Reported measurements

compound	refractive index (measured)
CaSO4(H2O)0.5 (C2, at 589 nm, hemihydrate, monoclinic, middle principal value)	1.5595